Measured properties

- TiFe2 (P63/mmc, MgZn2 type, 2a and 6h sites, paramagnetic, for Fe, 298 K): quadrupole splitting (measured) 0.404 mm/s